formula	thermal conductivity (measured) [W/(m K)]
Si (polycrystal, 298 K)	136.5
AlN	209.3
Ag6.5Sb6.5Ge37Te50 (750 K)	1.6
Cd (at either 0 C or 20 C, along c, 273 to 293 K)	83.7
VC (ceramic)	24.7
InSe (R3m, γ, in the basal plane)	10.42
IrSb3 (skutterudite, approximate)	16
Ni3Si (293 K)	18.2
Si (film, polysilicon, CMOS gate layer, 300 K)	24.8
TiC (polycrystal, influenced by direct radiation transmission, 1273 K)	40
Lu2SiO5 (C2/c, Yb-doped laser crystal)	5.3
TiO2 (P42/mnm, ceramic, rutile, 373 K)	6.6
C (graphite, pyrolytic, in the basal plane, 600 K)	892
U0.8Pu0.2N (1000 K)	15.8
Ag (Fm-3m, fcc, 273 K)	418
BeO (ceramic, 99% beryllia)	165
SiO2 (amorphous, film, deposited from TEOS)	1.1
Bi0.88Sb0.12 (lattice part, binary direction, along a, 80 K)	3.1
C (pyrolytic carbon, along c, 293 K)	3
Si3N4 (ceramic, β, hot-pressed without additives, over 98% dense, 1000 K)	21
KAl2(Si3Al)O10(OH)2 (muscovite, perpendicular to cleavage plane, along c)	0.67
Si (film, undoped single-crystalline thin film, unpatterned, reduced by film thickness)	75
SnSe (Pnma, undoped, along c, 298 K)	1.7
AgBr (Fm-3m, 250 K)	1.11
Ga2O3 (β, undoped, along [-201], 298 K)	15
CaO (ceramic, rough value, 1273 K)	7.5
V (Im-3m, bcc, 293 K)	29.2
Ru (194 K)	120
Mg6Si8O20(OH)4 (polycrystal, talc, 298 K)	6.1
MgO (ceramic, dense, 1273 K)	7.12
Pt0.697Ir0.303	15
KI (sample pressed at 8000 atm, 273 K)	2.9